When ZnS (F-43m, zincblende) is measured, the band gap is 3.61 eV. When LiTaO3 is measured, the band gap is 4.7 eV.